Experimental results

compound, source, Young's modulus [GPa]
WC (hexagonal), measured, 706.08
Ca (sublimed calcium), measured, 25.5
ZrC (293 K), measured, 390
SiC, measured, 470.72
"Al2O3 (ceramic, density 3.90 g/cm3, 298 K)", measured, 392.7
"SrHfO3 (ceramic, orthorhombic perovskite, 91% dense, 298 K)", measured, 220
"SiC (ceramic, α, pressureless sintered, about 99% dense, 298 K)", measured, 427
"MgO (Fm-3m, rock salt, along [100])", measured, 245